Reported measurements

## Ag2Se (α, 298 K)
Experimental results
standard entropy: 149.9 J/(mol K)

## SrSO4 (298 K)
Experimental results
standard entropy: 117.57 J/(mol K)

## InBr (orthorhombic)
Experimental results
standard entropy: 112 J/(mol K)

## BN (298.15 K)
Experimental results
standard entropy: 14.81 J/(mol K)

## AsI3 (hexagonal, 298 K)
Experimental results
standard entropy: 213 J/(mol K)

## FeSiO3 (clinoferrosilite, 298.15 K)
Experimental results
standard entropy: 94.56 J/(mol K)

## Zr (P63/mmc, α, hcp, 298.15 K)
Experimental results
standard entropy: 38.869 J/(mol K)

## Ru (P63/mmc, hcp, 298 K)
Experimental results
standard entropy: 28.9 J/(mol K)

## AlN (hexagonal, 298 K)
Experimental results
standard entropy: 20.14 J/(mol K)

## HgO (red hexagonal)
Experimental results
standard entropy: 71.13 J/(mol K)

## SiO2 (amorphous, 298 K)
Experimental results
standard entropy: 46.9 J/(mol K)

## Fe2B (tetragonal, 298 K)
Experimental results
standard entropy: 51.7 J/(mol K)

## Fe2O3 (R-3c, hematite, internally consistent dataset, optimised value, 298 K)
Experimental results
standard entropy: 87.4 J/(mol K)

## SnSb4Te7 (298 K)
Experimental results
standard entropy: 613 J/(mol K)

## ScF3 (298.15 K)
Experimental results
standard entropy: 97.9 J/(mol K)

## Gd (298 K)
Experimental results
standard entropy: 66.2 J/(mol K)